According to lab measurements, Pr (α, value at 0 K, elastic) has a Debye temperature of 153 K.

According to lab measurements, Ag (Debye fit near T/theta = 0.3, calorimetric) has a Debye temperature of 220 K.

According to lab measurements, Cu0.55Ti0.45 (amorphous, melt-spun ribbon, from low-temperature T^3 term, calorimetric) has a Debye temperature of 321 K.

According to lab measurements, Si3N4 has a Debye temperature of 1250 K.

According to lab measurements, Ag (Debye fit near T = 0.3 theta, calorimetric) has a Debye temperature of 220 K.

According to lab measurements, NbN0.835 (45.5 at.% N, calorimetric) has a Debye temperature of 331 K.

According to lab measurements, Cs (low-temperature value) has a Debye temperature of 38 K.

According to lab measurements, Ru (low-temperature limit, calorimetric, 0 K) has a Debye temperature of 600 K.

In the laboratory, CaO (elastic, 298 K) shows a Debye temperature of 673 K.

According to lab measurements, Re (hexagonal, determined at low temperature) has a Debye temperature of 416 K.

According to lab measurements, Ir (Fm-3m, fcc) has a Debye temperature of 430 K.

In the laboratory, Al (low-temperature limit T to 0, from elastic data, elastic) shows a Debye temperature of 431 K.

In the laboratory, Cr2GeC (211 MAX phase, diffraction) shows a Debye temperature of 532 K.

In the laboratory, Ca (Debye fit where heat capacity is half the Dulong-Petit value, calorimetric) shows a Debye temperature of 230 K.

In the laboratory, ZnSnAs2 (extrapolated to 0 K, calorimetric) shows a Debye temperature of 266 K.

In the laboratory, Re (measured at about half the Debye temperature) shows a Debye temperature of 430 K.

In the laboratory, SnO2 (P42/mnm, rutile, Hill average of measured single-crystal constants, elastic, 298 K) shows a Debye temperature of 555 K.

According to lab measurements, Ba (bcc) has a Debye temperature of 110 K.

According to lab measurements, UIn3 (Pm-3m, powder, AuCu3 type, approximate, not corrected for antiferromagnetic contribution, calorimetric, 0 K) has a Debye temperature of 174 K.

In the laboratory, NbSe2 shows a Debye temperature of 210 K.

In the laboratory, V4O7 shows a Debye temperature of 729 K.

According to lab measurements, LiCl (Fm-3m, NaCl structure, elastic, 298 K) has a Debye temperature of 394 K.

According to lab measurements, Na (from room-temperature elastic constants, elastic, 298 K) has a Debye temperature of 132 K.

In the laboratory, Ce (fcc) shows a Debye temperature of 138 K.

In the laboratory, BiPd (P21, α, monoclinic P2_1, calorimetric) shows a Debye temperature of 162 K.

In the laboratory, La (approximate value) shows a Debye temperature of 132 K.

In the laboratory, W (measured at about half the Debye temperature) shows a Debye temperature of 400 K.

According to lab measurements, NaCl (near absolute zero) has a Debye temperature of 320 K.

In the laboratory, InAs (zincblende, 300 K) shows a Debye temperature of 280 K.

According to lab measurements, Cu (from measured elastic constants extrapolated from 4.2 K to 0 K, elastic, 0 K) has a Debye temperature of 344 K.

In the laboratory, Ge (mostly from low-temperature calorimetry) shows a Debye temperature of 374 K.

According to lab measurements, Y (P63/mmc, hcp, diffraction, 298 K) has a Debye temperature of 219 K.